Laboratory data

- Ba2Si5N8: unit cell (experimental) a = 5.782 Å, b = 6.954 Å, c = 9.395 Å
- Li2ZnGeS4 (orthorhombic): unit cell (experimental) a = 7.83 Å, b = 6.53 Å, c = 6.21 Å